Experimental results

Na2WO4(H2O)2 (at 589 nm, orthorhombic) was studied experimentally, and its refractive index equals 1.5533.

ZnS (at 4300 nm) was studied experimentally, and its refractive index equals 2.25.

As measured, ZnS (at 589.3 nm, birefringent form, along c) is found to have a refractive index of 2.378.

As measured, LiB3O5 (Pna21, at 1064 nm, greatest principal value, 298 K) is found to have a refractive index of 1.606.

As measured, KAlSi3O8 (at 589 nm, orthoclase, monoclinic, least principal value) is found to have a refractive index of 1.523.

As measured, CaWO4 (I41/a, at 589 nm, scheelite, along c) is found to have a refractive index of 1.94.

ZnSe (at 10200 nm) was studied experimentally, and its refractive index equals 2.406.

As measured, LiF (mid-range infrared, rounded) is found to have a refractive index of 1.35.

Ca2(HPO4)(SO4)(H2O)4 (Cc, at 589 nm, ardealite, middle principal value) was studied experimentally, and its refractive index equals 1.539.

CuBr (at 10600 nm, cubic) was studied experimentally, and its refractive index equals 1.97.

As measured, Mg2B2O5 (at 589 nm, least principal value) is found to have a refractive index of 1.589.

As measured, LiAlSi2O6 (at 589 nm, spodumene (kunzite), natural, greatest principal value) is found to have a refractive index of 1.675.

As measured, ZnS (at 12000 nm) is found to have a refractive index of 2.1709.

SiO2 (at 589 nm, low (α) quartz, along c) was studied experimentally, and its refractive index equals 1.553.

Al (at 1239.8 nm) was studied experimentally, and its refractive index equals 1.2188.

GaAs (at 540 nm, 300 K) was studied experimentally, and its refractive index equals 4.127.